Experimental results

[experimental] Be(OH)2 (298 K): density = 1.92 g/cm³
[experimental] Fe76P24 (amorphous): density = 7.03 g/cm³
[experimental] YAl: density = 3.921 g/cm³
[experimental] ZnI2: density = 4.7 g/cm³
[experimental] AgI (P63mc, wurtzite): density = 5.68 g/cm³
[experimental] Na2Se2 (P63/mmc, Li2O2 type): density = 3.35 g/cm³
[experimental] ZnIn2Se4 (I-4, defect chalcopyrite): density = 5.44 g/cm³
[experimental] N2 (solid, solid at the melting point): density = 0.96 g/cm³
[experimental] C (C60 fullerite): density = 1.65 g/cm³
[experimental] BeF2 (amorphous): density = 1.98 g/cm³
[experimental] Mo3Si (Pm-3n, cubic): density = 8.94 g/cm³
[experimental] Rb2S5 (288 K): density = 2.618 g/cm³
[experimental] MgHAsO4(H2O)7 (rösslerite, monoclinic): density = 1.943 g/cm³
[experimental] Se (hexagonal chain): density = 4.8 g/cm³
[experimental] MnF2 (P42/mnm, rutile, X-ray density from lattice constants): density = 3.97 g/cm³
[experimental] Al2SiO4F2 (topaz, colorless gem): density = 3.56 g/cm³